As measured, S (0 K) is found to have a cohesive energy of 274.9 kJ/mol. As measured, Cs (sublimation enthalpy at 298 K, 298 K) is found to have a cohesive energy of 78.7 kJ/mol. Cs (sublimation enthalpy at 298 K, 298 K) was studied experimentally, and its cohesive energy equals 76.5 kJ/mol. Cu (enthalpy of atomization at 298 K, 298 K) was studied experimentally, and its cohesive energy equals 339 kJ/mol. Pu (0 K) was studied experimentally, and its cohesive energy equals 345 kJ/mol. Au (heat of atomization at 298 K, 298 K) was studied experimentally, and its cohesive energy equals 345 kJ/mol. Zn (enthalpy of atomization at 25 C, 298 K) was studied experimentally, and its cohesive energy equals 130 kJ/mol. As measured, Os (atomisation enthalpy at 25 C, 298 K) is found to have a cohesive energy of 787 kJ/mol. Sr (sublimation enthalpy at 0 K, from vapour pressure data, 0 K) was studied experimentally, and its cohesive energy equals 164.4 kJ/mol. As measured, Yb (0 K) is found to have a cohesive energy of 152.8 kJ/mol. As measured, V (enthalpy of sublimation at 25 C, 298 K) is found to have a cohesive energy of 510.2 kJ/mol. As measured, Nb (atomisation enthalpy) is found to have a cohesive energy of 726 kJ/mol.